In the laboratory, KAl3Si3O10(OH)2 (muscovite, slowest shear wave, along [001]) shows a transverse speed of sound of 2.03 km/s. In the laboratory, SiO2 (quartz, quasi-shear, polarised along [001], along [100], 293 K) shows a transverse speed of sound of 5.1145 km/s. In the laboratory, TiC (ceramic, 96% dense) shows a transverse speed of sound of 6.1 km/s. According to lab measurements, GaP has a transverse speed of sound of 3.75 km/s. In the laboratory, Y3Al5O12 (Ia-3d, garnet, polarised along [1-10], along [110]) shows a transverse speed of sound of 4.9438 km/s. In the laboratory, Ge (Fd-3m, diamond, along [100]) shows a transverse speed of sound of 3.54 km/s. In the laboratory, Na0.76Ca0.24Al1.24Si2.76O8 (plagioclase, displacement along [001], along [010]) shows a transverse speed of sound of 2.84 km/s. In the laboratory, MgO (isotropic average from single-crystal moduli, 300 K) shows a transverse speed of sound of 6.06 km/s.